Measured properties

## Ca9Si6O18(OH)6(H2O)8 (at 589 nm, jennite)
Experimental results
refractive index: 1.6

## LiI (Eu-doped, at emission maximum, 470-485 nm)
Experimental results
refractive index: 2

## (N2H4)2H2GeF6 (at 589 nm, middle principal value)
Experimental results
refractive index: 1.5

## Zn5AgInS7 (at 532 nm, in the basal plane, 298 K)
Experimental results
refractive index: 2.5

## GaAs (zero-frequency limit, electronic part only, 298 K)
Experimental results
refractive index: 3.3

## Be3Al2Si6O18 (P6/mcc, at 589 nm, beryl, along c)
Experimental results
refractive index: 1.6

## AsS (at 589 nm, realgar, single listed value)
Experimental results
refractive index: 2.6

## KH2PO4 (at 600 nm, absolute index, in the basal plane, 298 K)
Experimental results
refractive index: 1.5

## LaPO4 (P21/c, at 589 nm, monazite, least principal value)
Experimental results
refractive index: 1.8

## Ca3Fe2(SiO4)3 (at 589 nm, andradite, green Cr-containing variety (demantoid))
Experimental results
refractive index: 1.9

## Te (approximate, between 1 and 10 um)
Experimental results
refractive index: 5.4

## LiTaO3 (at 1000 nm, along c)
Experimental results
refractive index: 2.1

## NaCa2Al2(PO4)2F4(OH)(H2O)2 (P21/m, at 589 nm, morinite, middle principal value)
Experimental results
refractive index: 1.6

## Pt (at 257 nm)
Experimental results
refractive index: 1.2

## AgI (at 659 nm, β, in the basal plane, 298 K)
Experimental results
refractive index: 2.2

## Y2OSiO4 (at 589 nm, greatest principal value)
Experimental results
refractive index: 1.8